[lab-measured] Zr (mean value, 298 to 1143 K): linear thermal expansion coefficient = 7.2 10⁻⁶/K
[lab-measured] CsF (Fm-3m, NaCl type): linear thermal expansion coefficient = 32 10⁻⁶/K
[lab-measured] UO2 (particle size 15-20 um, on heating, 673 to 1073 K): linear thermal expansion coefficient = 11.04 10⁻⁶/K
[lab-measured] Ru (polycrystal, 623 K): linear thermal expansion coefficient = 8 10⁻⁶/K
[lab-measured] B (R-3m, β-rhombohedral, 293 to 1023 K): linear thermal expansion coefficient = 8.3 10⁻⁶/K
[lab-measured] Mg (293 to 573 K): linear thermal expansion coefficient = 25.7 10⁻⁶/K
[lab-measured] CdS (hexagonal, in the basal plane, 323 to 773 K): linear thermal expansion coefficient = 5 10⁻⁶/K
[lab-measured] SiO2 (amorphous, 253 to 473 K): linear thermal expansion coefficient = 0.5 10⁻⁶/K
[lab-measured] B4C (293 K): linear thermal expansion coefficient = 4.8 10⁻⁶/K
[lab-measured] Pa (in the basal plane, 400 K): linear thermal expansion coefficient = 21.4 10⁻⁶/K
[lab-measured] Al2O3 (ceramic, insulating substrate material): linear thermal expansion coefficient = 7.2 10⁻⁶/K
[lab-measured] La0.84Sr0.16MnO3 (ceramic, 1173 K): linear thermal expansion coefficient = 12.638 10⁻⁶/K
[lab-measured] BaNdCo2O6 (double perovskite, oxygen-deficient (O6-delta), wide-range average, may include chemical expansion, 353 to 1173 K): linear thermal expansion coefficient = 19.1 10⁻⁶/K
[lab-measured] CsBr (Pm-3m, CsCl structure, 600 K): linear thermal expansion coefficient = 58.6 10⁻⁶/K
[lab-measured] SrF2 (Fm-3m, powder, fluorite, 438 K): linear thermal expansion coefficient = 17.39 10⁻⁶/K
[lab-measured] Cr (273 to 373 K): linear thermal expansion coefficient = 7 10⁻⁶/K